{"formula": "Gd (Im-3m, β, bcc, 1538 K)", "source": "measured", "density [g/cm³]": 7.8}
{"formula": "Ca2MgAl2BSi4O15(OH) (magnesioaxinite)", "source": "measured", "density [g/cm³]": 3.18}
{"formula": "Be3Al2Si6O18 (beryl)", "source": "measured", "density [g/cm³]": 2.75}
{"formula": "Pb5Sb8S17 (C2/c, plagionite, calculated from X-ray cell)", "source": "measured", "density [g/cm³]": 5.59}
{"formula": "PaCl5 (monoclinic, 298 K)", "source": "measured", "density [g/cm³]": 3.74}
{"formula": "FePO4(H2O)2 (Pbca, strengite, calculated from cell)", "source": "measured", "density [g/cm³]": 2.9}
{"formula": "Hg2Cl2 (calomel, X-ray density from cell)", "source": "measured", "density [g/cm³]": 7.162}
{"formula": "BaAl2Si2O8 (monoclinic celsian)", "source": "measured", "density [g/cm³]": 3.37}